Measured properties

- ZrCo2 (Fd-3m, C15): unit cell (measured) a = 6.95 Å
- Te (298 K): unit cell (measured) a = 4.45 Å, c = 5.93 Å
- TaGe2 (P6222, CrSi2 type): unit cell (measured) a = 4.948 Å
- BaCe0.4Zr0.4Y0.2O3 (Pm-3m, ceramic, cubic perovskite, oxygen-deficient, O3-delta): unit cell (measured) a = 4.32 Å
- Ta6Ni16Si7 (Fm-3m, G phase, Mg6Mn23 type): unit cell (measured) a = 11.22 Å
- BaSc0.5Ta0.5O3 (Pm-3m, cubic perovskite): unit cell (measured) a = 4.12 Å
- Se (P3121, trigonal): unit cell (measured) a = 4.368 Å, c = 4.958 Å
- Re5Si3 (I4/mcm, W5Si3 type): unit cell (measured) a = 9.53 Å, c = 4.81 Å
- PbCO3 (cerussite): unit cell (measured) a = 5.178 Å, b = 8.515 Å, c = 6.146 Å
- RhSb3 (Im-3, CoAs3 type): unit cell (measured) a = 9.23 Å
- La0.55Li0.35TiO3 (orthorhombic perovskite): unit cell (measured) a = 5.435 Å, b = 7.694 Å, c = 5.437 Å
- Rh (Fm-3m, fcc): unit cell (measured) a = 3.82 Å
- Cs2(AuCl2)(AuCl4) (I4/mmm, powder, tetragonal distorted perovskite): unit cell (measured) a = 7.495 Å, c = 10.88 Å
- UCo2 (Fd-3m, MgCu2 type): unit cell (measured) a = 7.002 Å
- Rh17S15 (Pm-3m, miassite): unit cell (measured) a = 9.912 Å
- La2Bi2Ti3O12: unit cell (measured) a = 5.39 Å, b = 5.41 Å, c = 32.82 Å
- Ca2MnGaO5.045 (brownmillerite): unit cell (measured) a = 5.269 Å, b = 15.301 Å, c = 5.469 Å
- Ho(OH)2Cl (1s monoclinic): unit cell (measured) c = 6.62 Å
- CsCl (Pm-3m, B2 (CsCl type)): unit cell (measured) a = 4.112 Å
- Ti0.992C0.008 (P63/mmc, α, 298 K): unit cell (measured) a = 2.953 Å
- Li4Sn2Se6(H2O)14 (triclinic): unit cell (measured) a = 7.26 Å, b = 9.589 Å, c = 10.496 Å
- CsB5H8O12 (P21/c setting): unit cell (measured) a = 11.584 Å, b = 7.174 Å, c = 13.959 Å
- Si3N4 (P31c, α, along a): unit cell (measured) a = 7.813 Å
- EuF2 (Fm-3m, fluorite, nearest to 1:2 stoichiometry obtained, may contain some trifluoride): unit cell (measured) a = 5.84 Å
- Ag5SbS4 (stephanite): unit cell (measured) c = 8.48 Å
- U3O8 (orthorhombic, subcell with Z = 2/3): unit cell (measured) a = 4.144 Å, b = 6.716 Å, c = 3.977 Å
- TiNi (cubic): unit cell (measured) a = 2.996 Å
- Rb6C60 (Im-3, bcc): unit cell (measured) a = 11.54 Å
- Bi2Sr2Gd1.64Ce0.36Cu2O10 (P4/nmm): unit cell (measured) a = 3.851 Å, c = 17.88 Å
- CeCO3F (P-62c, bastnäsite, natural mineral, mixed rare earths): unit cell (measured) a = 7.117 Å
- Sc3TaO7 (pyrochlore, may have defect fluorite structure; pyrochlore-cell setting): unit cell (measured) a = 9.96 Å
- Y2SiO4S: unit cell (measured) a = 6.046 Å, b = 6.898 Å, c = 10.656 Å